Laboratory data

Q: What band gap has been measured for SiC (6H, 500 K)?
A: 2.8 eV.

Task: give the experimental result for Si (amorphous, film, hydrogenated a-Si:H, glow discharge, stated as direct).
Answer: band gap 1.7 eV

Task: give the experimental result for SnO2 (tetragonal, approximate, 300 K).
Answer: band gap 3.5 eV

Task: give the experimental result for Na0.5Pb1.75GeS4 (cubic).
Answer: band gap 2.1 eV

Q: What band gap has been measured for La5Ti2CuS5O7?
A: 1.9 eV.

Q: What band gap has been measured for Cu2.67Ba6Bi0.35Sn4S16 (cubic)?
A: 2.2 eV.

Task: give the experimental result for GaInP2 (lattice-matched to GaAs; varies with ordering).
Answer: band gap 1.9 eV

Q: What band gap has been measured for Al0.35Ga0.15In0.5P (film, direct, lattice-matched to GaAs)?
A: 2.3 eV.

Task: give the experimental result for WO3.
Answer: band gap 3.0 eV

Q: What band gap has been measured for SmS (Fm-3m, rocksalt, n-type, semiconducting (black) phase)?
A: 0.1 eV.

Q: What band gap has been measured for PbS (Fm-3m, rock-salt, low temperature)?
A: 0.3 eV.

Q: What band gap has been measured for Cu2ZnSnSe4?
A: 1.0 eV.